[experimental] Al2O3 (ceramic, dense, 99.5% Al2O3): Young's modulus = 356.96 GPa
[experimental] Ni (film, nanocrystalline coating on Al foam, mean of four positions, line perpendicular to interface): Young's modulus = 219.7 GPa